Values from experiment

## ZnS (298 K)
Measured results
electron mobility: 180 cm²/(V s)

## GaAs (film, n-type, vapor phase epitaxial, 7.1e14 cm-3 carriers at 300 K, Hall, 77 K)
Measured results
electron mobility: 72000 cm²/(V s)

## Al0.2Ga0.8Sb (film, 5e+17 carriers per cm³, n-type, Te-doped, in the dark, Hall, 300 K)
Measured results
electron mobility: 411 cm²/(V s)

## Ar (solid, drift, 82 K)
Measured results
electron mobility: 1000 cm²/(V s)